Experimental results

## Si (for Co)
Experimental results
defect level above the valence band: 0.39 eV

## Si (donor, pair axis <100>, metastable, for Fe-Al pair)
Experimental results
defect level above the valence band: 0.13 eV

## ZnO (acceptor, As-doped p-type, possibly As-Zn-vacancy complex, for As)
Experimental results
defect level above the valence band: 0.12 eV

## CoO (acceptor, first ionization, approximate, for Co vacancy)
Experimental results
defect level above the valence band: 0.45 eV

## Ge (acceptor, for Fe, 300 K)
Experimental results
defect level above the valence band: 0.34 eV

## GaN (acceptor, -/0 transition, C on N site, for C)
Experimental results
defect level above the valence band: 0.92 eV

## Ge (single acceptor, substitutional, 0/-, for Ni)
Experimental results
defect level above the valence band: 0.21 eV

## InSb (F-43m, acceptor, for Cu)
Experimental results
defect level above the valence band: 0.056 eV